Laboratory data

compound	resistivity (experimental) [μΩ cm]
Al (conductivity, chemically pure, 373 K)	3.9
Ta	12
Ag0.297Pd0.703 (30 wt% Ag, 300 K)	41
Np (polycrystal, residual resistivity subtracted, 80 K)	50
MoSi2 (approximate)	15
LaIn3 (Pm-3m, AuCu3 type, 300 K)	16
Cu3As (approximate, intermediate phase at 25 at.% As, 298 K)	60
Zn (P63/mmc, hcp, along a, 293 K)	5.9
Au (film, sputtered and electroplated conductor)	2.4
Ir (273 K)	4.8
Sr (293 K)	14
K (298 K)	7.1
W (wire, 293 K)	5.5
Ni (fcc, 273 K)	6.6
Ga (alpha, along c, 293 K)	17
Cu (pure, 273 K)	1.5
NiSi	14
Bi (electrical conductivity)	120
Ni (600 K)	26
Ca (fcc, 293 K)	3.4
Ta (2003 K)	80
Hf (hcp, 293 K)	33
Pt0.798Ir0.202 (293 K)	32
Ni (electrical conductivity, 298 K)	6.9